[measured] ZnO (film, direct gap, optical absorption): optical gap = 3.18 eV
[measured] Cs3Sb2I9 (solar-cell active layer): optical gap = 2.05 eV